N2O3 (solid, 158 K) was studied experimentally, and its density equals 1.694 g/cm³. As measured, Hg3S2Cl2 (α (corderoite), body-centred cubic, from X-ray cell) is found to have a density of 6.827 g/cm³. WO2 was studied experimentally, and its density equals 10.82 g/cm³. As measured, CuTb3SnS7 (hexagonal, calculated from X-ray cell) is found to have a density of 5.79 g/cm³. SmF3 (Pnma, YF3 type, phase obtained by shock compression) was studied experimentally, and its density equals 6.64 g/cm³. As measured, K2SO4Fe2(SO4)3(H2O)24 is found to have a density of 1.806 g/cm³. As measured, CaBr2 (rhombic) is found to have a density of 3.38 g/cm³. K2SiF6 (cubic, 290 K) was studied experimentally, and its density equals 2.665 g/cm³. As measured, SiO2 (deca-dodecasil 3R, guest-free microporous framework) is found to have a density of 1.76 g/cm³. CeSi2 (X-ray density) was studied experimentally, and its density equals 5.45 g/cm³. As measured, Pu2S3 (I-43d, Th3P4 type) is found to have a density of 8.41 g/cm³. As measured, Pd (cubic, 293 K) is found to have a density of 12 g/cm³. Dy6Ge2.5S14 (hexagonal, calculated from X-ray cell) was studied experimentally, and its density equals 5.59 g/cm³. BaO (Fm-3m, halite type) was studied experimentally, and its density equals 6.02 g/cm³. ReBe2 was studied experimentally, and its density equals 11.632 g/cm³. FeAsS (P21/c, arsenopyrite, X-ray density) was studied experimentally, and its density equals 6.2 g/cm³. Sm (R-3m, Sm type, rhombohedral (hexagonal axes), observed density) was studied experimentally, and its density equals 7.53 g/cm³. LiAl6(Si7Al)O20(OH)10 (lunijianlaite) was studied experimentally, and its density equals 2.75 g/cm³. K2EuSiSe5 (monoclinic, calculated from X-ray cell, 171 K) was studied experimentally, and its density equals 4.236 g/cm³. As measured, Fe (99.98% Fe, hydrogen purified) is found to have a density of 7.88 g/cm³. RbIn(SO4)2(H2O)12 (alum) was studied experimentally, and its density equals 2.065 g/cm³. W (cubic, 298 K) was studied experimentally, and its density equals 19.257 g/cm³. As measured, Zr (673 K) is found to have a density of 6.43 g/cm³. CaTiSiO5 (titanite, natural mineral, approximate) was studied experimentally, and its density equals 3.51 g/cm³.